formula	formation enthalpy (lab-measured) [kcal/mol]
SnS2 (berndtite)	-36.7
FeSO4 (298 K)	-220.5